SbTaO₄ is a wide-gap material with a band gap of around 3.7 eV.

Ta₅Si₃ is metallic, so its band gap is 0 eV.

What is the band gap of RhTa? It has none, as it is a metal.

The band gap in RbNdTa₂O₇ amounts to 4.54 eV.